Laboratory data

ZnO (direct, approximate, 298 K) | measured | band gap 3.35 eV